formula & method & piezoelectric coefficient d14 [pC/N] \\
\hline
Li2SO4(H2O) & experiment & 0.76 \\
GaSb (F-43m, zincblende) & experiment & -2.9 \\
La3Ta0.5Ga5Al0.5O14 (langasite type) & experiment & 4.2 \\
GaAs (cubic) & experiment & 2.6 \\
NH4H2PO4 (point group -42m, x1 along 2-fold axis) & experiment & 1.7 \\